Laboratory data

As measured, InP (approximate) is found to have a transition pressure of 10.6 GPa. As measured, Sb2O3 (high-pressure phase of cubic Sb4O6, to amorphous, Ne medium) is found to have a transition pressure of 30 GPa. As measured, AlSb (F-43m, sphalerite, to orthorhombic or tetragonal white-tin-like structure) is found to have a transition pressure of 7.7 GPa. As measured, ZnO (ZnS type, to NaCl or NiAs type, coordination 4 to 6) is found to have a transition pressure of 9.1 GPa. As measured, Ca (fcc, to bcc, 298 K) is found to have a transition pressure of 20 GPa. H2O (ice VI, to cubic ice VII) was studied experimentally, and its transition pressure equals 2.2 GPa. Ba (Im-3m, bcc (Ba-I), to hcp (Ba-II), 298 K) was studied experimentally, and its transition pressure equals 5.5 GPa. Bi (third of three transitions, from a high-pressure phase, 298 K) was studied experimentally, and its transition pressure equals 7.7 GPa. HgSe (F-43m, zincblende, to cinnabar, on pressure increase, 298 K) was studied experimentally, and its transition pressure equals 1.2 GPa. BaSe (Fm-3m, NaCl type, to CsCl type (coordination 6 to 8)) was studied experimentally, and its transition pressure equals 6 GPa. As measured, ZnTe (F-43m, powder, zinc blende, to first high-pressure phase, not rock-salt type; quasihydrostatic, 298 K) is found to have a transition pressure of 9.6 GPa. H2O (ice V, to ice VI, at triple point with liquid, 273.25 K) was studied experimentally, and its transition pressure equals 0.632 GPa. NaCl (Fm-3m, rocksalt, to CsCl structure) was studied experimentally, and its transition pressure equals 26 GPa. AlN (P63mc, wurtzite, to NaCl structure) was studied experimentally, and its transition pressure equals 22.9 GPa. Cs (Fm-3m, cF4-Cu type (Cs-II), to oC84 (Cs-III), 298 K) was studied experimentally, and its transition pressure equals 4.2 GPa. As measured, PbVO3 (P4mm, tetragonal perovskite, to cubic, approximate value, 298 K) is found to have a transition pressure of 2 GPa. As measured, NiCoFeCr (fcc, to hcp, approximate, sluggish) is found to have a transition pressure of 13 GPa. EuO (298 K) was studied experimentally, and its transition pressure equals 40 GPa. ZnSe (F-43m, zincblende, to NaCl structure, on pressure increase, 298 K) was studied experimentally, and its transition pressure equals 13.5 GPa. As measured, CaNbF6 (cubic ReO3-type, to unspecified structure, 298 K) is found to have a transition pressure of 0.4 GPa. Rb (to Rb-IV, 300 K) was studied experimentally, and its transition pressure equals 16.7 GPa. As measured, Ce (fcc, from collapsed fcc to body-centred monoclinic) is found to have a transition pressure of 5.3 GPa. As measured, SiO2 (quartz, to coesite, nominal pressure on compression, salt cell, 1073 K) is found to have a transition pressure of 2.98 GPa. V (Im-3m, bcc, to rhombohedral) was studied experimentally, and its transition pressure equals 69 GPa. As measured, Dy (hR24, to mS4) is found to have a transition pressure of 82 GPa. As measured, Ti (to bcc, 300 K) is found to have a transition pressure of 243 GPa. Si (primitive hexagonal, to Si-VI, approximate) was studied experimentally, and its transition pressure equals 35 GPa. CuZn (Im-3m, bcc, onset, to distorted trigonal modulated structure, ethanol-methanol pressure medium) was studied experimentally, and its transition pressure equals 37 GPa. As measured, ScF3 (Pm-3m, cubic ReO3 type, to rhombohedral, 300 K) is found to have a transition pressure of 0.5 GPa. Sn (β, to gamma-Sn) was studied experimentally, and its transition pressure equals 10 GPa. As measured, Co2SiO4 (olivine, to spinel or beta-phase structure, approximate value, 1273 K) is found to have a transition pressure of 7 GPa. ZnTe (powder, high-pressure phase I, to high-pressure phase II, on compression, midpoint of resistance drop, 298 K) was studied experimentally, and its transition pressure equals 12 GPa.